Experiment gives Y2Si4N6C a unit cell of a = 5.929 Å, b = 9.896 Å, c = 11.88 Å.
Experiment gives Ba6Y2Al4O15 (monoclinic) a unit cell of b = 5.904 Å.
Experiments find that KAlSi3O8 (high sanidine) has a unit cell of a = 8.6 Å, c = 7.18 Å.
Experiments find that GdNi0.37Ga1.63 (P63/mmc, CaIn2 type) has a unit cell of a = 4.361 Å, c = 7.32 Å.
Experiments find that (NH4)2VF5(H2O) (J1_1 (K2PtCl6 type)) has a unit cell of a = 8.44 Å.
Experiments find that RbH2P has a unit cell of a = 8.419 Å, b = 4.746 Å, c = 5.513 Å.
Experiment gives YCr2Al20 (Fd-3m, CeCr2Al20 type) a unit cell of a = 14.37 Å.
Experiments find that TiO2 (P42/mnm, rutile) has a unit cell of a = 4.582 Å, c = 2.953 Å.
Experiment gives Ne (Fm-3m, fcc, 3 K) a unit cell of a = 4.446 Å.
Experiment gives Bi2Sr2CuO6 (Bi-2201) a unit cell of a = 5.362 Å, b = 5.374 Å, c = 24.622 Å.
Experiments find that HgBa2CaCu2O6 (P4/mmm, oxygen content 6+δ) has a unit cell of a = 3.853 Å, c = 12.637 Å.
Experiment gives Ca(NH4)2H4(P2O7)2 a unit cell of a = 7.17 Å, b = 19.99 Å, c = 9.33 Å.
Experiments find that CoO (P63mc, wurtzite) has a unit cell of a = 3.252 Å, c = 5.197 Å.
Experiments find that AlAs has a unit cell of a = 5.65 Å.
Experiments find that Ni2(OH)3NO3 (II) has a unit cell of a = 6.2 Å, c = 13.82 Å.
Experiments find that ZnK2(CN)4 (Fd-3m, spinel) has a unit cell of a = 12.54 Å.
Experiments find that Bi1.06NbSe2.95 (misfit layered crystal, EDX composition) has a unit cell of c = 24.18 Å.
Experiments find that Pb2(UO2)(TeO3)3 (monoclinic) has a unit cell of a = 11.605 Å, b = 13.389 Å, c = 6.981 Å.
Experiment gives MnGaInO4 (rhombohedral) a unit cell of a = 3.338 Å, c = 26.52 Å.
Experiments find that Tb (hexagonal) has a unit cell of a = 3.61 Å.
Experiment gives Cr3AsC (filled Re3B type) a unit cell of a = 3.057 Å, b = 10.213 Å, c = 7.47 Å.
Experiments find that Mn3O4 (I41/amd, hausmannite (α, tetragonal distorted spinel), 1433 K) has a unit cell of a = 5.81 Å, c = 9.46 Å.
Experiments find that ZnIn2S4 (R3m, (III)a layered polytype, 300 K) has a unit cell of a = 3.85 Å, c = 37.02 Å.
Experiments find that CdCl2 (R-3m, CdCl2 type) has a unit cell of c = 17.457 Å.